Laboratory data

Task: give the experimental result for C (diamond, 293 K).
Answer: elastic constant C12 125 GPa

Task: give the experimental result for CaMg(CO3)2 (R-3, dolomite).
Answer: elastic constant C12 71 GPa

Q: What elastic constant C12 has been measured for RbI (300 K)?
A: 3.4 GPa.

Task: give the experimental result for Al (300 K).
Answer: elastic constant C12 61 GPa

Task: give the experimental result for H2O (ice I, 257 K).
Answer: elastic constant C12 6.5 GPa

Q: What elastic constant C12 has been measured for GaSb (F-43m, cubic ZnS structure)?
A: 40 GPa.

Q: What elastic constant C12 has been measured for CsI (Pm-3m, CsCl type, 286 K)?
A: 6.6 GPa.

Q: What elastic constant C12 has been measured for SiO2 (α (trigonal), 298 K)?
A: 6.7 GPa.

Task: give the experimental result for KAl3Si3O10(OH)2 (muscovite, 298 K).
Answer: elastic constant C12 48 GPa

Task: give the experimental result for MnO (cubic, 298 K).
Answer: elastic constant C12 120 GPa

Q: What elastic constant C12 has been measured for Mo (Im-3m, bcc (A2))?
A: 167 GPa.

Task: give the experimental result for SiC (P63mc, 6H).
Answer: elastic constant C12 112 GPa